Experimental results

## CuInSe2 (direct, 300 K)
Experimental results
band gap: 1.0 eV

## Mg0.05Zn0.95O (P63mc, film, wurtzite)
Experimental results
band gap: 3.43 eV

## Si0.7Ge0.3 (bulk alloy)
Experimental results
band gap: 0.95 eV

## CsYSiS4 (orthorhombic)
Experimental results
band gap: 3.8 eV

## Ag8GeS6 (α'', photoconductivity red edge, 293 K)
Experimental results
band gap: 1.39 eV

## Rb8Hg4(Se2)2(PSe4)4 (tetragonal)
Experimental results
band gap: 2.32 eV

## Ar (solid)
Experimental results
band gap: 14.16 eV

## InAs (direct)
Experimental results
band gap: 0.42 eV